The accepted value for the gap of LiZnP is 2.04 eV.

The valence and conduction bands of BaZn(SeO₃)₂ are separated by approximately 3.8 eV.